{"formula": "MgO (film, at 550 nm, e-beam evaporated, substrate at 300 C)", "source": "experimental", "refractive index": 1.74}
{"formula": "Lu2SiO5 (Ce-doped scintillator, emission peak 420 nm)", "source": "experimental", "refractive index": 1.82}
{"formula": "SiO2 (at 589 nm, tridymite, mean index)", "source": "experimental", "refractive index": 1.47}
{"formula": "KAl(SeO4)2(H2O)12 (at 589 nm)", "source": "experimental", "refractive index": 1.4807}
{"formula": "Ag3AsS3 (R3c, at 632.8 nm, proustite, in the basal plane, 293 K)", "source": "experimental", "refractive index": 3.019}
{"formula": "BaF2 (at 643.847 nm, 298 K)", "source": "experimental", "refractive index": 1.473}
{"formula": "Na2SO4(H2O)10 (at 589 nm, mirabilite, greatest principal value)", "source": "experimental", "refractive index": 1.4}
{"formula": "Cs2SeO4 (at 671 nm, middle principal value)", "source": "experimental", "refractive index": 1.596}